Experimental results

Experiments find that Sr2NiTeO6 (distorted perovskite, for Ni-O) has a bond length of 2.031 Å.

Experiment gives In4Se3 (orthorhombic, for In-In) a bond length of 2.77 Å.

Experiments find that Cs3Re3Cl12 (for Re-Re) has a bond length of 2.477 Å.

Experiments find that Na8(AlGeO4)6(BH4)2 (P-43n, powder, sodalite, for Na-O) has a bond length of 2.34 Å.

Experiment gives IF5 (apical F of square-pyramidal molecule, for I-F) a bond length of 1.86 Å.

Experiment gives Mg2As2O7 (C2/m, thortveitite type, shortest As-O, terminal O(2), for As-O) a bond length of 1.653 Å.

Experiment gives PaO (Fm-3m, NaCl type, for Pa-O) a bond length of 2.48 Å.

Experiment gives NH4Cl (Pm-3m, CsCl type, ammonium ion centre to halide, for N-Cl) a bond length of 3.35 Å.

Experiment gives (NSCl)3 (shorter of two S-Cl bonds, for S-Cl) a bond length of 2.084 Å.

Experiments find that Cu(NH3)4SeO4 (shortest of four Se-O bonds, for Se-O) has a bond length of 1.626 Å.

Experiment gives AgI (P63mc, wurtzite, three basal bonds, for Ag-I) a bond length of 2.819 Å.

Experiments find that NbCl5 (equatorial chlorines of Nb2Cl10 dimer, for Nb-Cl) has a bond length of 2.25 Å.

Experiment gives AcOF (fluorite, metal-anion distance, O and F not distinguished, for Ac-(O,F)) a bond length of 2.573 Å.

Experiment gives Ag2(HSO4)2(H2SO4) (mean S-OH, protonated O, H2SO4 tetrahedra, for S-O) a bond length of 1.54 Å.

Experiments find that WTe2 (CdX2 type, for W-Te) has a bond length of 2.76 Å.

Experiments find that Ni80P20 (amorphous, film, asymmetric line shape fit, for Ni-P, 78 K) has a bond length of 2.21 Å.

Experiments find that FeSb (P63/mmc, NiAs type, for Fe-Fe) has a bond length of 2.56 Å.

Experiment gives K8Nb7P7O39 (P-1, shortest at Nb5 site, average structure of modulated phase, for Nb-O, 293 K) a bond length of 1.729 Å.

Experiments find that Re3B (Cmcm, orthorhombic, shortest Re-Re distance, for Re-Re) has a bond length of 2.66 Å.

Experiments find that Al2Au (Fm-3m, fluorite type, for Au-Al) has a bond length of 2.59 Å.

Experiments find that P3N3Cl6 (cyclic trimer, for P-N) has a bond length of 1.6 Å.

Experiment gives CaH2 (slightly distorted hcp, for Ca-H) a bond length of 2.33 Å.

Experiments find that Tb2(OH)4SO4(H2O)2 (powder, shortest rare earth-hydroxyl oxygen distance, for Tb-O) has a bond length of 2.376 Å.

Experiments find that Gd36Fe64 (amorphous, for Gd-Gd) has a bond length of 3.47 Å.

Experiments find that ZnTe (P63mc, wurtzite, average over the four bonds, for Zn-Te) has a bond length of 2.646 Å.

Experiments find that Ce2Zr2O7 (average, coordination number 8, for Ce-O) has a bond length of 2.47 Å.

Experiment gives BaO (Fm-3m, NaCl type, for Ba-O, 298 K) a bond length of 2.77 Å.

Experiments find that CaYb2O4 (Pnma, CaFe2O4 type, for Yb-O) has a bond length of 2.14 Å.

Experiment gives Rb2Mo6S6 (P63/m, powder, Tl2Mo6Se6 type, within Mo3 triangle, for Mo-Mo) a bond length of 2.64 Å.

Experiment gives Ra (Im-3m, bcc, for Ra-Ra, 293 K) a bond length of 4.458 Å.

Experiment gives Ti2.455S4 (P63mc, shortest, partially occupied Ti(2) site to S(2), for Ti-S) a bond length of 2.336 Å.

Experiments find that Mg2SiO4 (Pnma, forsterite, Mg1-O3, two bonds, for Mg-O) has a bond length of 2.145 Å.